Experimental results

When LaOs4P12 (Im-3, skutterudite) is measured, the unit cell is a = 8.093 Å.
When U (α) is measured, the unit cell is a = 2.858 Å, c = 4.955 Å.
Researchers measured LiAlSi2O6(H2O) (bikitaite) and found that its unit cell is a = 8.614 Å.
When FeAlPO5 (monoclinic) is measured, the unit cell is c = 5.493 Å.